{"formula": "Ni (mean over temperature range, 291 to 373 K)", "source": "experimental", "heat capacity [J/(mol K)]": 27}